Experiments find that Mn3(AsO3)2 (armangite) has a unit cell of a = 13.47 Å, c = 8.74 Å.

Experiments find that NiP2 (monoclinic, NiP2 type, annealed at 700 C, with Ni5P4) has a unit cell of c = 6.07 Å.

Experiment gives GdRh2 (Fd-3m, MgCu2 type, Gd-rich sample) a unit cell of a = 7.51 Å.

Experiments find that Cu5FeS4 (low bornite, tetragonal) has a unit cell of a = 10.94 Å, c = 21.88 Å.

Experiment gives CuPbAsS3 (seligmannite, cell in Pn21m setting) a unit cell of a = 8.08 Å, b = 8.75 Å, c = 7.65 Å.

Experiments find that HoFe2B2 (I4/mmm, ThCr2Si2 type, 298 K) has a unit cell of a = 3.53 Å, c = 9.43 Å.

Experiments find that CoCr2O4 (Fd-3m, spinel) has a unit cell of a = 8.32 Å.

Experiment gives Er a unit cell of a = 3.56 Å, c = 5.59 Å.

Experiment gives MnAl2O4 (Fd-3m, spinel) a unit cell of a = 8.2 Å.

Experiments find that C (Fd-3m, film, diamond, CVD-grown) has a unit cell of a = 3.56 Å.

Experiment gives CuSe (klockmannite (deformed covellite), 298 K) a unit cell of a = 14.21 Å, c = 17.25 Å.

Experiments find that SmTe (Fm-3m, film, rock salt) has a unit cell of a = 6.6 Å.